According to lab measurements, BN (F-43m, zinc blende, derived from elastic constants, along [100], 300 K) has a transverse speed of sound of 11.8 km/s.
According to lab measurements, Fe3C (298 K) has a transverse speed of sound of 3 km/s.
In the laboratory, Fe2.31Mg0.36Ca0.24Mn0.12Al2Si3O12 (Ia-3d, garnet, displacement [001], along [100]) shows a transverse speed of sound of 4.52 km/s.
According to lab measurements, Zr0.92Y0.16O2.08 (Fm-3m, fluorite, Hill average of single-crystal elastic constants, 273 K) has a transverse speed of sound of 3.756 km/s.
In the laboratory, CdS (along 40° rotated Y) shows a transverse speed of sound of 2.1 km/s.
In the laboratory, TeO2 (slow shear mode, along [110]) shows a transverse speed of sound of 0.62 km/s.
According to lab measurements, ZnO (along 39° rotated Y) has a transverse speed of sound of 3.2 km/s.
According to lab measurements, KMg3AlSi3O10(OH)2 (phlogopite, displacement along [001]; density 2.80 g/cm3, along [100]) has a transverse speed of sound of 1.5 km/s.
According to lab measurements, CaGeO3 (P-1, wollastonite) has a transverse speed of sound of 3.31 km/s.
In the laboratory, Ni (polycrystal) shows a transverse speed of sound of 2.98 km/s.
According to lab measurements, NaCl (halite, isotropic polycrystalline average) has a transverse speed of sound of 2.59 km/s.
In the laboratory, TiO2 (P42/mnm, polycrystal, rutile, Hill average from single-crystal data) shows a transverse speed of sound of 5.14 km/s.
In the laboratory, BaO (polarised along [1-10], along [110], 293 K) shows a transverse speed of sound of 2.6 km/s.
In the laboratory, Cu (commercially pure) shows a transverse speed of sound of 2.337 km/s.
In the laboratory, CaMg(CO3)2 (dolomite) shows a transverse speed of sound of 4.16 km/s.
In the laboratory, Li shows a transverse speed of sound of 2.8 km/s.